Task: give the experimental result for AgBr (Fm-3m, rock-salt).
Answer: melting point 427 °C

Q: What melting point has been measured for TiFe (Pm-3m, CsCl type)?
A: 1320 °C.

Q: What melting point has been measured for Ta5Si3 (β)?
A: 2500 °C.

Task: give the experimental result for MnO (cubic).
Answer: melting point 1840 °C

Q: What melting point has been measured for GdVO4 (I41/amd, zircon, approximate, congruent)?
A: 1780 °C.

Q: What melting point has been measured for Ba(NbO3)2 (orthorhombic)?
A: 1455 °C.

Task: give the experimental result for Fe5Ge3 (P63/mmc, β, B8 (NiAs) type, congruent, 37.5 at.% Ge).
Answer: melting point 1170 °C

Task: give the experimental result for K3ErF6 (congruent).
Answer: melting point 1012 °C